- Sb2Te3 (573 to 773 K): linear thermal expansion coefficient (experimental) 12 10⁻⁶/K
- Mo (commercially pure, 298 K): linear thermal expansion coefficient (experimental) 4.9 10⁻⁶/K
- ZrH1.83: linear thermal expansion coefficient (experimental) 9.15 10⁻⁶/K
- Pb (commercial purity, typical): linear thermal expansion coefficient (experimental) 29.5 10⁻⁶/K
- C (film, vacuum or vapour deposited carbon resistor film): linear thermal expansion coefficient (experimental) 2.9 10⁻⁶/K
- Cu (commercially pure wrought copper, C10100-C10300, 293 to 573 K): linear thermal expansion coefficient (experimental) 17.6 10⁻⁶/K
- Cu2GeS3 (cubic, high-temperature allotrope, 300 K): linear thermal expansion coefficient (experimental) 7.2 10⁻⁶/K
- CoAl2O4 (spinel, listed for 800 °C): linear thermal expansion coefficient (experimental) 8.7 10⁻⁶/K
- CeFe4Sb12 (p-type): linear thermal expansion coefficient (experimental) 7.5 10⁻⁶/K
- Tc (P63/mmc, hcp): linear thermal expansion coefficient (experimental) 8.06 10⁻⁶/K
- SiC (ceramic, α and β mixture, sintered and post-HIP, Al sintering aid): linear thermal expansion coefficient (experimental) 4.1 10⁻⁶/K
- Ti3GeC2 (average over a and c axes): linear thermal expansion coefficient (experimental) 8.6 10⁻⁶/K
- Al2O3 (R-3c, corundum, ruby, lightly Cr-doped, along c, 298 K): linear thermal expansion coefficient (experimental) 6.7 10⁻⁶/K
- W (1000 K): linear thermal expansion coefficient (experimental) 5.02 10⁻⁶/K
- Al (373 K): linear thermal expansion coefficient (experimental) 23.9 10⁻⁶/K
- Cu (400 K): linear thermal expansion coefficient (experimental) 17.1 10⁻⁶/K
- SiO2 (tridymite, above the low-high transformations, 873 to 973 K): linear thermal expansion coefficient (experimental) -1.7 10⁻⁶/K
- Mg2SiO4 (ceramic, forsterite, sintered insulator ceramic, forsterite as main component): linear thermal expansion coefficient (experimental) 11 10⁻⁶/K
- BeO (axis average (2a+c)/3, 301 to 1022 K): linear thermal expansion coefficient (experimental) 8.27 10⁻⁶/K
- Al2O3 (R-3c, corundum, mean coefficient on heating, labelled alpha-1000; bulk linear, not along one axis): linear thermal expansion coefficient (experimental) 8.6 10⁻⁶/K
- Fe (γ, differential coefficient, in the γ stability range above 1185 K): linear thermal expansion coefficient (experimental) 23 10⁻⁶/K
- SiO2 (amorphous, film, CVD from SiH4 + O2 at 450 C): linear thermal expansion coefficient (experimental) 0.64 10⁻⁶/K
- Sn (in the basal plane, 298 K): linear thermal expansion coefficient (experimental) 15.5 10⁻⁶/K
- HgCl (along a, 200 K): linear thermal expansion coefficient (experimental) 43 10⁻⁶/K
- OsO2 (P42/mnm, rutile, along c, 298 K): linear thermal expansion coefficient (experimental) 0 10⁻⁶/K
- CaAl2Si2O8 (polycrystal, anorthite, 373 to 473 K): linear thermal expansion coefficient (experimental) 4.5 10⁻⁶/K
- Ni (commercial purity, 99.5% Ni, 298 to 373 K): linear thermal expansion coefficient (experimental) 13.3 10⁻⁶/K
- VN (Fm-3m, B1): linear thermal expansion coefficient (experimental) 9.2 10⁻⁶/K
- LiNbO3 (along a): linear thermal expansion coefficient (experimental) 15.4 10⁻⁶/K
- CaF2 (cubic): linear thermal expansion coefficient (experimental) 18.9 10⁻⁶/K
- Y3Al5O12 (Nd-doped): linear thermal expansion coefficient (experimental) 6.9 10⁻⁶/K
- AgGaS2 (along c, 298 to 523 K): linear thermal expansion coefficient (experimental) -13.2 10⁻⁶/K